The band gap of AlLa₃ is 0 eV, as it is metallic.

ThAl₃ is a metal ($E_g$ = 0 eV).

BeAl₂O₄ is characterized by a band gap of about 9.0 eV.

CaGdAlO₄ has a band gap of around 4.5 eV.